Measured properties

| compound | bulk modulus [GPa], experimental |
|---|---|
| SiC (293 K) | 203 |
| Th (isothermal, 100 K) | 58 |
| Na12Al12Si12O48(H2O)27 (zeolite 4A, compressed in glycerol, K' assumed 4) | 22 |
| Al2SiO5 (P-1, kyanite, with K' = 4) | 193 |
| AgGaSe2 (I-42d, chalcopyrite) | 65 |
| B (powder, β, fit to 97 GPa) | 210 |
| W (isothermal) | 300 |
| Cu (polycrystal, average value) | 143 |
| KBr | 15 |
| Be (P63/mmc, hcp, inverse of observed compressibility) | 125 |
| Cd (hexagonal) | 50 |
| Nd | 29 |